Reported measurements

compound	unit cell (lab-measured)
Al2F2SiO4 (orthorhombic)	a = 4.65 Å, b = 8.79 Å
Rb2KC60 (fcc, sample No. 1 of same nominal composition)	a = 14.336 Å
PbF4 (I4/mmm, SnF4 type)	a = 4.247 Å, c = 8.03 Å
CsGd(SO4)2 (monoclinic, B2 setting, unique axis c)	a = 9.408 Å, b = 7.746 Å, c = 5.366 Å
Gd2S3 (orthorhombic)	a = 10.745 Å, b = 3.899 Å, c = 10.546 Å
TmBa2Cu3O6.65 (orthorhombic)	a = 3.81 Å, b = 3.882 Å, c = 11.656 Å
Ni(H2O)6SnCl6 (S6_1)	a = 10.62 Å, c = 10.8 Å
PbTiO3 (cubic)	a = 3.97 Å